Reported measurements

formula	cohesive energy (measured) [kcal/mol]
Si (standard enthalpy of atomisation)	106
Zn (heat of atomization from standard state, 298 K)	31.2
TaB2 (derived from the formation enthalpy)	502.9
As (enthalpy of formation of gaseous atoms at 298 K, 298 K)	72
C (Fd-3m, diamond, enthalpy of atomisation at 298 K, 298 K)	170
Sn (A5, latent heat of sublimation)	70
CsF	171.5
S (enthalpy of atomization at 298 K, 298 K)	66.2
Ni (sublimation enthalpy at 298 K, recommended average, 298 K)	102.67
Mg (sublimation enthalpy at 298 K, 298 K)	35.6
Na (sublimation energy, 0 K)	26
Ga (heat of atomization at 25 C, 298 K)	65
Ho (hcp, heat of sublimation at 25 C, 298 K)	71.89
C (graphite, heat of sublimation)	171.8
Tm (heat of sublimation at 25 C, 298 K)	55.787
Sb (enthalpy of atomization)	63.2